Measured properties

compound, source, density [g/cm³]
CuSO4(H2O)7 (boothite), measured, 2.02
"MgAl2O4 (Fd-3m, spinel)", measured, 3.5
"NiS (millerite, at STP)", measured, 5.374
"Ca3(PO4)2 (R-3c, trigonal)", measured, 3.14
NaZr2(PO4)3 (directly measured density), measured, 3.21
"NaCdSbS3 (monoclinic, X-ray density from unit cell)", measured, 4.23
"La3B2N4 (orthorhombic, calculated from X-ray cell)", measured, 6.42
"Mg1.9Fe0.1SiO4 (Pnma, olivine)", measured, 3.273
"ZrSiO4 (zircon, from specific gravity)", measured, 4.69
"XeF2 (I4/mmm, tetragonal, calculated from crystal structure)", measured, 4.32
"K2SiF6 (hieratite, cubic, specific gravity of mineral)", measured, 2.67
CoF3, measured, 3.88
"In2O3 (R-3c, α, corundum)", measured, 7.3115
"BaSO4 (artificial (blanc fixe), specific gravity)", measured, 4.36
"Ni3S2 (R32, heazlewoodite, calculated from X-ray cell)", measured, 5.87
Na2CO3(H2O)10 (given as specific gravity), measured, 1.46
SbNbO4 (stibiocolumbite), measured, 5.68
"Y3Al5O12 (laser host, lightly Yb-doped)", measured, 4.55
"KAl3Si3O10(OH)2 (muscovite, specific gravity)", measured, 2.7
Sb4O5Cl2 (monoclinic), measured, 5.01
"Fe(SO4)(OH)(H2O)2 (butlerite, measured specific gravity)", measured, 2.55
"PbAl2S4 (tetragonal, directly measured, not X-ray)", measured, 4.17
"Yb (ccp (α), 298 K)", measured, 6.972
"Al2O3 (polycrystal, α, fibre, 20 um diameter)", measured, 3.95